Measured properties

- ZrSiO4 (at 589 nm, zircon, approximate, natural mineral, along c): refractive index (measured) 1.968